| composition | ordered moment [μB], measured |
|---|---|
| Cr (bulk, for Cr) | 0.4 |
| FePd3 (Pm-3m, powder, AuCu3 type, partially ordered, 12% Pd on Fe sites, for Fe, 296 K) | 2.3 |
| HoBa2Cu3O7 (powder, for Ho) | 2.8 |
| Nb2Mn4O9 (P-3c1, trigonal, for Mn, 4.2 K) | 5 |
| Fe0.5Ni0.5 (for Ni) | 0.67 |
| YVO3 (C-type phase between 77 and 116 K, noncollinear, for V) | 1 |
| NaFeO2 (Pna21, β, for Fe, 290 K) | 4.2 |
| FePd3 (Pm-3m, Cu3Au type, for Fe, 300 K) | 2.73 |
| Er0.7Dy0.3 (basal-plane component of cone at low temperature, average per rare-earth atom, in the basal plane) | 6.8 |
| Mn2P (P-62m, hexagonal, Mn I site, for Mn, 4.2 K) | 0.02 |
| Mn (I-43m, α, site II, for Mn, 4.4 K) | 1.7 |
| Mn0.74Cu0.26 (γ (tetragonal, fct), for Mn, 4.2 K) | 0.34 |
| FeCo (ordered alloy, approximate, for Fe) | 2.8 |
| Ni2MnGa (Mn on Mn site, for Mn, 230 K) | 2.27 |
| K0.8Fe1.6Se2 (blocked antiferromagnetic order, for Fe) | 3.31 |
| NiO (Fm-3m, rock salt, approximate, for Ni) | 1.8 |
| Nd3Co3Ni10B2 (2e site, for Nd, 1.5 K) | 2.2 |
| TbMn2Ge2 (for Tb) | 7.8 |
| Nd2Fe12Si2B (P42/mnm, 8j1 site, for Fe, 2 K) | 2.8 |
| Eu (average atomic moment, for Eu) | 5.9 |
| Mn0.32Pd0.68 (I4/mmm, powder, MnPd3-type long-period superlattice, for Mn) | 4.1 |
| UPd2Al3 (for U) | 0.83 |
| BaNiF4 (approximate, moments along b, for Ni) | 2 |
| Ho3Al5O12 (Ia-3d, garnet, for Ho) | 5.8 |